| formula | formation enthalpy [kcal/mol], experimental |
|---|---|
| Cd(NO3)2(H2O)4 | -394.23 |